Laboratory data

According to lab measurements, Si0.7Ge0.3 (n-type, 296.8 K) has a heat capacity of 21.8 J/(mol K).